By experiment, one obtains for PuC (Fm-3m, NaCl type) a standard entropy of 75 J/(mol K).
By experiment, one obtains for Sr(NO3)2 (cubic) a standard entropy of 195 J/(mol K).
Measurements on MoSi2 yield a standard entropy of 68 J/(mol K).
Measurements on Ag2FeSnSe4 (second of two phase regions, 298 K) yield a standard entropy of 335 J/(mol K).